Experimental results

Task: give the experimental result for SiO2 (tridymite, metastable, approximate, on rapid heating).
Answer: melting point 1670 °C

Task: give the experimental result for As2S3 (congruent).
Answer: melting point 310 °C

Q: What melting point has been measured for Y2O2S?
A: 2120 °C.

Task: give the experimental result for Pt0.798Ir0.202 (solidus temperature).
Answer: melting point 1808 °C

Task: give the experimental result for Tl6As4S9.
Answer: melting point 317 °C

Task: give the experimental result for FeCl3(H2O)6.
Answer: melting point 37 °C

Task: give the experimental result for GeO2 (P3121, trigonal, C8 type).
Answer: melting point 1115 °C

Q: What melting point has been measured for Ca3Al2(SiO4)3 (Ia-3d, grossular garnet)?
A: 1180 °C.